Experiments find that Fe3(PO4)2(OH)2(H2O)4 (P21/c, whitmoreite, calculated from X-ray cell) has a density of 2.85 g/cm³.